Measured properties

| composition | unit cell, experimental |
|---|---|
| (NH4)2Pb(SO4)2 (rhombohedral) | a = 5.581 Å |
| CeSI (R-3m, β, SmSI type) | a = 4.58 Å, c = 32.83 Å |